Reported measurements

- CdO (Fm-3m, rock-salt (B1)): unit cell (measured) a = 4.698 Å